formula & method & heat capacity [J/(mol K)] \\
\hline
AgI (β) & experiment & 57 \\
Pb (mean over 20 to 100 C, 293 to 373 K) & experiment & 26 \\
Be(OH)2 (298 K) & experiment & 66 \\
Ge (cubic) & experiment & 23 \\